Values from experiment

YPO4 (average P-O bond length, for P-O) | measured | bond length 1.5 Å
TaS2 (CdX2 type (layered), for Ta-S) | measured | bond length 2.5 Å
BaIrO3 (C2/m, 9R, Ir3-Ir4 in face-sharing octahedra, refined composition BaIrO2.94, for Ir-Ir) | measured | bond length 2.6 Å
BP (F-43m, sphalerite (B3), for B-P) | measured | bond length 2 Å
Ba2YCu3O7 (Pmmm, powder, orthorhombic, Cu(1)-O(1), shortest Cu-O bond, for Cu-O) | measured | bond length 1.8 Å
SiO2 (α-quartz, for Si-O) | measured | bond length 1.6 Å
U2Ni2SnH2.4 (powder, shortest U-U distance, for U-U) | measured | bond length 3.7 Å
BaCu2P4 (Fddd, for Cu-Cu) | measured | bond length 2.9 Å
K2MoOF5(H2O) (halogen trans to O, for Mo-F) | measured | bond length 2 Å
K8Os2O2(SO4)6(H2O)4 (P21/c, for Os-Os) | measured | bond length 2.4 Å
YbO (for Yb-O) | measured | bond length 2.4 Å
SrS (Fm-3m, rock-salt, for Sr-S) | measured | bond length 3 Å
H2O (ice, oxygen-oxygen distance between neighbouring molecules, for O-O) | measured | bond length 2.8 Å
LuFe6Ge6 (P6/mmm, HfFe6Ge6 type, shortest Fe-Fe distance, 6i-6l, for Fe-Fe) | measured | bond length 2.5 Å
Ni2SiO4 (Fd-3m, spinel, mean of 4 bonds, T site, for Si-O) | measured | bond length 1.7 Å
NaH2PO4 (hydrogen bond with O-O 2.644 A, for O-H) | measured | bond length 1 Å
Co5Ge2.2Nd6 (P-6m2, for Nd-Ge) | measured | bond length 3.2 Å
Cu(NH3)2Br2 (for Cu-Br) | measured | bond length 2.9 Å
P (Cmce, black, orthorhombic, shorter of two bond distances within the layer, for P-P) | measured | bond length 2.2 Å
KH4F5 (I41/a, scheelite type, for K-F) | measured | bond length 2.8 Å
SbI3 (BiI3 type, three shorter bonds, for Sb-I) | measured | bond length 2.9 Å
Ba3CaCuSi6O17 (shortest of several, for Ba-O) | measured | bond length 2.6 Å
LaOCl (P4/nmm, PbFCl type, four M-O bonds, for La-O) | measured | bond length 2.4 Å
Mg3Al2Si3O12 (pyrope, mean over octahedral site, for Al-O) | measured | bond length 1.9 Å